Task: give the experimental result for Te (hexagonal, 300 K).
Answer: band gap 0.35 eV

Q: What band gap has been measured for Nb2O5 (film, approximate value)?
A: 3.3 eV.

Q: What band gap has been measured for CuNiO2 (film, sol-gel film on p-Si)?
A: 2.4 eV.

Task: give the experimental result for CdP2.
Answer: band gap 2.02 eV